Laboratory data

Experiments find that Lu2SiO5 (C2/c, Ce-doped, mean of six-coordinate Lu2 site, for Lu-O, 298 K) has a bond length of 2.2265 Å.

Experiments find that La0.8Ca0.2Cr0.9Co0.1O3 (powder, orthorhombic perovskite, Cr-O2 bond, Cr site 10% Co, for Cr-O) has a bond length of 1.9906 Å.

Experiments find that Sn (diamond type, for Sn-Sn) has a bond length of 2.79 Å.

Experiments find that K8Nb7P7O39 (P-1, shortest at P7 site, average structure of modulated phase, for P-O, 293 K) has a bond length of 1.519 Å.